Experiment gives Si3N4 (α, at 6 GHz) a static permittivity of 8.2.
Experiment gives NaN3 a static permittivity of 6.4.
Experiments find that SiO2 has a static permittivity of 4.5.
Experiment gives Pb(Sc0.5Ta0.5)0.55Ti0.45O3 (ceramic, perovskite, constant stress, near morphotropic phase boundary) a static permittivity of 4000.
Experiment gives As2Se3 (amorphous, dc, 298 K) a static permittivity of 11.
Experiments find that CdS (P63mc, wurtzite, along c) has a static permittivity of 10.
Experiments find that BaTiO3 (tetragonal, unclamped, low frequency, in the basal plane) has a static permittivity of 3600.
Experiment gives HIO3 (eps22, at 1 kHz, along b, 298 K) a static permittivity of 12.
Experiment gives CdS a static permittivity of 9.4.
Experiment gives Na0.52Ca0.48Al1.48Si2.52O8 (plagioclase, radio frequencies, natural mineral) a static permittivity of 6.3.
Experiment gives BaTiO3 (ceramic, hydrothermal powder, sintered at 1200 C, density 5.83 g/cm3, 293 K) a static permittivity of 3300.
Experiment gives ZnS (P63mc, wurtzite, unclamped, along c) a static permittivity of 8.6.